Reported measurements

Experiment gives Ba0.4Sr0.6PbO3 (ceramic, 673 K) a thermal conductivity of 2 W/(m K).
Experiment gives C (diamond, type IIa, 300 K) a thermal conductivity of 2300 W/(m K).
Experiment gives SiO2 (amorphous, wet fused silica (Type III)) a thermal conductivity of 1.3 W/(m K).
Experiments find that Al (>99.5% purity) has a thermal conductivity of 231 W/(m K).
Experiment gives AlN (P63mc, ceramic, wurtzite, 373 K) a thermal conductivity of 130 W/(m K).
Experiments find that Te (along c, 80 K) has a thermal conductivity of 12 W/(m K).
Experiment gives Al2O3 (sapphire, along c, 300 K) a thermal conductivity of 47 W/(m K).
Experiment gives Sr8Ga16Ge30 (Pm-3n, type I clathrate, lattice part, 10 K) a thermal conductivity of 1.1 W/(m K).